Laboratory data

ZnO (at 2000 nm, hexagonal, along c) | experimental | refractive index 1.933
Fe2O3 (at 525 nm, α) | experimental | refractive index 3.08
Bi (at 633 nm) | experimental | refractive index 1.6
CaCl2 (orthorhombic) | experimental | refractive index 1.52
K2Mg(SO4)2(H2O)6 (at 434 nm, least principal value) | experimental | refractive index 1.4699
InN (600-800 nm, uncertainty 0.3) | experimental | refractive index 2.9
InN (at 900-1200 nm) | experimental | refractive index 2.9
Mg3Pr2(NO3)12(H2O)24 (at 486.1 nm, hexagonal, in the basal plane) | experimental | refractive index 1.5356
CaCl2 (Pnnm, at 589 nm, C35, greatest principal value) | experimental | refractive index 1.613
MgO (at 2200 nm, 298 K) | experimental | refractive index 1.7
Si (at 400 nm) | experimental | refractive index 5.587
SiO2 (at 630 nm, quartz, along c) | experimental | refractive index 1.555